- Si (cubic, 298 K): density (experimental) 2.33 g/cm³
- Zn(BO2)2: density (experimental) 4.2 g/cm³
- Si3N4 (α, calculated from lattice constants): density (experimental) 3.1882 g/cm³
- Mn (γ, 293.2 K): density (experimental) 7.18 g/cm³